[experimental] CaFeSi2O6 (hedenbergite): density = 3.5 g/cm³
[experimental] Ca(UO2)2(PO4)2(H2O)10 (autunite): density = 3.15 g/cm³
[experimental] SiO2 (coesite, 298 K): density = 2.92 g/cm³
[experimental] BaSO4 (specific gravity 60/60 F, 289 K): density = 4.499 g/cm³